Measured properties

- Ni3Bi2S2 (Pmc21, parkerite): density (lab-measured) 8.4 g/cm³
- MnBr2 (P-3m1, CdI2 type, 298 K): density (lab-measured) 4.385 g/cm³
- NiAsS (gersdorffite): density (lab-measured) 5.9 g/cm³
- CdSeO3(H2O) (orthorhombic, calculated from X-ray cell): density (lab-measured) 4.355 g/cm³
- S (listed as specific gravity): density (lab-measured) 2 g/cm³
- H2SeO3: density (lab-measured) 3.01 g/cm³
- Cu3P (Cu3As type, hexagonal): density (lab-measured) 7.15 g/cm³
- Na0.8Sr0.1Zr2(PO4)3 (R-3c, ceramic, X-ray density): density (lab-measured) 3.22 g/cm³
- Ca2Al2SiO7 (gehlenite, 298 K): density (lab-measured) 3.039 g/cm³
- Ca3Fe2(SiO4)3 (Ia-3d, andradite garnet, specific gravity of mineral): density (lab-measured) 3.75 g/cm³
- Al: density (lab-measured) 2.68 g/cm³
- CuAg3Pb4Sb12S24 (nakaséite, calculated from X-ray cell): density (lab-measured) 5.379 g/cm³
- Zr0.85Ca0.15O1.85 (Fm-3m, cubic fluorite, quenched from 1600 C): density (lab-measured) 5.447 g/cm³
- Pb(SCN)2 (given as specific gravity): density (lab-measured) 3.82 g/cm³
- Na2B4O7(H2O)5 (tincalconite, calculated from measured cell): density (lab-measured) 1.89 g/cm³
- Bi2CuO4 (P4/ncc, kusachiite): density (lab-measured) 8.5 g/cm³
- Al (nominal density): density (lab-measured) 2.699 g/cm³
- Sr2SnS4 (orthorhombic): density (lab-measured) 3.76 g/cm³
- Tb3In5S12 (P21/m, monoclinic): density (lab-measured) 5.4 g/cm³
- KAl3Si3O10(OH)2 (muscovite, printed as specific gravity): density (lab-measured) 2.8 g/cm³
- Cs5In(P2Se6)2 (tetragonal, calculated from X-ray cell): density (lab-measured) 4.196 g/cm³
- CaZn(CO3)2 (R-3, minrecordite (dolomite type)): density (lab-measured) 3.45 g/cm³
- BaFeF5 (given as specific gravity, 298 K): density (lab-measured) 4.31 g/cm³
- Na2B4O7(H2O)5: density (lab-measured) 1.88 g/cm³
- SiC (given as specific gravity): density (lab-measured) 3.17 g/cm³
- W2B: density (lab-measured) 17.09 g/cm³
- Na2Ge4O9 (P63/m, 300 K): density (lab-measured) 4.41 g/cm³
- Pb4FeSb6S14 (P21/c, jamesonite, specific gravity of mineral): density (lab-measured) 5.63 g/cm³
- CaAl2Si6O16(H2O)5 (epistilbite): density (lab-measured) 2.25 g/cm³
- BeO (theoretical (fully dense) density): density (lab-measured) 3.01 g/cm³
- Ba3Cu2Fe24O41 (P63/mmc, Z-type hexaferrite, X-ray density): density (lab-measured) 5.37 g/cm³
- K2SiF6 (Fm-3m, hieratite, calculated from measured cell): density (lab-measured) 2.668 g/cm³